Experimental results

| compound | density [g/cm³], experimental |
|---|---|
| Pb4Cu4Cl8O4(H2O)5 (cumengite, specific gravity, 291.85 K) | 4.67 |
| LiAl(SiO3)2 (β-spodumene, 298 K) | 2.379 |
| KCl (cubic, 298 K) | 1.98 |
| SiC (3C) | 3.21 |
| Ta2C (P-3m1, Mo2C type) | 15.05 |
| Pd77.5Cu6Si16.5 (amorphous, as-solidified water-quenched rod) | 10.48 |
| B (beta rhombohedral, 293 K) | 2.333 |
| K2Ca4Be4Al2Si24O60(H2O) (milarite) | 2.53 |
| Al2SiO5 (Pnnm, andalusite, 293 K) | 3.14 |
| AgCd2GaS4 (orthorhombic, X-ray density from lattice parameters) | 4.726 |
| NiS (R3m, millerite, specific gravity of mineral) | 5.5 |
| NiCO3 (R-3c, gaspeite, calcite type, specific gravity) | 4.39 |
| KMnF3 (Pm-3m, cubic perovskite, X-ray density, 298 K) | 3.409 |
| K2Mg(SO4)2(H2O)4 (leonite, 293 K) | 2.201 |
| NaHSO4(H2O) (monoclinic) | 2.103 |
| Al(UO2)3O(PO4)2(OH)(H2O)7 (upalite, monoclinic) | 3.9 |